composition, source, superconducting temperature [K]
"PrIr2Zn20 (Fd-3m, CeCr2Al20 type)", measured, 0.05
UBe13 (bulk superconductivity below this temperature), measured, 0.9
"La2CuO4.055 (oxygen-doped, stage 6.3)", measured, 31
V3Ga, measured, 14.1
"Nb60Rh40 (amorphous, metallic glass)", measured, 4.8
"Tl2Ba2Ca3Cu4O12 (Tl-2234, highest reported)", measured, 119
CaRh1.2Sn4.5 (cP40 (Pr3Rh4Sn13 type)), measured, 8.7
RhZr2 (CuAl2 type), measured, 11.3
"YBa2Cu3O6.9 (ceramic, maximum Tc, oxygen content approximate)", measured, 93.5
"Fe1.01Se (β, approximate, ambient pressure)", measured, 9
"Bi2Sr2CaCu2O8 (oxygen excess delta, optimum Tc)", measured, 96
YbBa2Cu3O7 (average of several reports), measured, 89.3
"Mo6Se8Tb (R-3, Mo6PbS8 type)", measured, 5.7
CdHg, measured, 1.77
Nb3Sn, measured, 18.3
Mo0.865Re0.135, measured, 6.1
"TaC (Fm-3m, B1)", measured, 9.7
"Tl2Ba2CuO6 (polycrystal, Tl-2201, approximate)", measured, 50
C8KTl1.5 (stage 2), measured, 1.53
In3Mo15Se19 (hexagonal In3Mo15Se19 type), measured, 4.3
"Bi2Sr2CuO6 (2201, approximate)", measured, 9
"Tl2Ba2CaCu2O8 (film, zero resistance, c-axis oriented polycrystalline film)", measured, 100
URu2Si2 (tetragonal), measured, 1.7
URhGe (polycrystal), measured, 0.3
"CeIrIn5 (resistive transition, far above the specific-heat transition)", measured, 1.3
"FeS (approximate, layered FeSe-type structure)", measured, 5
Tl2Ba2Ca2Cu3O10 (zero resistivity), measured, 125
RbHgC4 (stage 1), measured, 0.99
"HgBa2CaCu2O6 (film, Hg-1212, zero resistance, unspecified oxygen excess, c-axis oriented film on SrTiO3)", measured, 124
PbMo5.1S6, measured, 14.4
"Bi (film, thin film)", measured, 6.173
"La0.28Pt0.72 (Fd-3m, C15)", measured, 0.54